Values from experiment

Task: give the experimental result for Na2SiO3.
Answer: heat of fusion 54 kJ/mol

Q: What heat of fusion has been measured for Na (Im-3m, bcc)?
A: 2.6 kJ/mol.